Measured properties

SiO2 | experimental | cohesive energy 424 kcal/mol
C (sublimation enthalpy at 298 K, 298 K) | experimental | cohesive energy 171.7 kcal/mol